Ytterbium(II) sulfide (YbS) exhibits a band gap of 1.0 eV. YbCuGe is metallic, so its band gap is 0 eV. Ytterbia's band gap is approximately 4.9 eV. YbOs4Sb12 has no band gap: it is a metal.